MoF6 was studied experimentally, and its heat of fusion equals 4.435 kJ/mol.
As measured, Na is found to have a heat of fusion of 2.633 kJ/mol.
Cs3LaI6 was studied experimentally, and its heat of fusion equals 45.1 kJ/mol.
Hg (rhombohedral) was studied experimentally, and its heat of fusion equals 2.352 kJ/mol.
As measured, W (bcc) is found to have a heat of fusion of 50 kJ/mol.
As measured, Mn is found to have a heat of fusion of 12.05 kJ/mol.
Mn (δ) was studied experimentally, and its heat of fusion equals 12.06 kJ/mol.
Hg2I2 (I4/mmm, D3_1 type) was studied experimentally, and its heat of fusion equals 27.2 kJ/mol.
As measured, Pb3Tl5 is found to have a heat of fusion of 43.76 kJ/mol.
As measured, Ne (solid) is found to have a heat of fusion of 0.335 kJ/mol.
As measured, Ag (Fm-3m, fcc) is found to have a heat of fusion of 11 kJ/mol.
As measured, Pd is found to have a heat of fusion of 16.8 kJ/mol.
As measured, ThO2 is found to have a heat of fusion of 90 kJ/mol.
HNO3 (monoclinic) was studied experimentally, and its heat of fusion equals 10.47 kJ/mol.
As measured, SnCl2 is found to have a heat of fusion of 12.76 kJ/mol.
NbO (cubic) was studied experimentally, and its heat of fusion equals 85 kJ/mol.
Li2CO3 was studied experimentally, and its heat of fusion equals 41 kJ/mol.
Bi2Te3 (encapsulated specimen) was studied experimentally, and its heat of fusion equals 121.3 kJ/mol.
As measured, Si is found to have a heat of fusion of 50.54 kJ/mol.
GaI3 was studied experimentally, and its heat of fusion equals 16.32 kJ/mol.
As measured, Sr(NO3)2 is found to have a heat of fusion of 41.42 kJ/mol.
As measured, BaCl2 is found to have a heat of fusion of 16.32 kJ/mol.
As measured, Au is found to have a heat of fusion of 13.39 kJ/mol.
K2B4O7 (derived from crystal and glass enthalpies) was studied experimentally, and its heat of fusion equals 104.5 kJ/mol.